Laboratory data

S (at 589 nm, orthorhombic, greatest principal value) by measurement -> refractive index 2.241
Ag3AsS3 (at 671 nm, proustite, in the basal plane) by measurement -> refractive index 2.98
MgAl2O4 (Fd-3m, at 589 nm, spinel) by measurement -> refractive index 1.728
BaTiO3 (at 650 nm, in the basal plane) by measurement -> refractive index 2.416
CdTe (at 6000 nm) by measurement -> refractive index 2.682
(Pb3MgNb2O9)0.20667(PbTiO3)0.38 (at 486.1 nm, in the basal plane, 298 K) by measurement -> refractive index 2.738
Na5Al3F14 (at 589 nm, chiolite, least principal value) by measurement -> refractive index 1.342
VO(OH)2 (C2/c, at 589 nm, duttonite, least principal value) by measurement -> refractive index 1.81
MgO (at 1529.52 nm, periclase, 296.45 K) by measurement -> refractive index 1.715
Cu3(AsO4)2 (at 589 nm, greatest principal value) by measurement -> refractive index 1.955
ZrSiO4 (I41/amd, at 589 nm, zircon, natural crystal, minor impurities, along c) by measurement -> refractive index 2.008
MgSO4(H2O)7 (P212121, at 431 nm, epsomite, least principal value) by measurement -> refractive index 1.44
NaAl2(AlSi3O10)(OH)2 (at 589 nm, paragonite, single listed index) by measurement -> refractive index 1.6
TiO2 (P42/mnm, at 589 nm, rutile, least principal value) by measurement -> refractive index 2.61
Pb2MoO5 (mean index) by measurement -> refractive index 2.226
ZnSe (polycrystal, approximate, infrared transmission range) by measurement -> refractive index 2.44